BN (cubic, on a {111}-type face) by measurement -> Vickers hardness 90 GPa